Values from experiment

ErRh4B4 (approximate, reentrant transition to ferromagnetic normal state) | measured | Curie temperature 0.9 K
Fe90Zr10 (amorphous, melt-spun ribbon, approximate value) | measured | Curie temperature 240 K